composition & method & standard entropy [J/(mol K)] \\
\hline
TiAl3 (298 K) & experiment & 95 \\
CuSO4(H2O)5 (triclinic, 298 K) & experiment & 305 \\
InBr (298 K) & experiment & 114 \\
Na2UO4 (α, 298 K) & experiment & 166 \\